Measurements on PbTe (2.2e+18 carriers per cm³, p-type, Ag-doped 9.31e-4 at.%, Hall, 77 K) yield a hole mobility of 2900 cm²/(V s).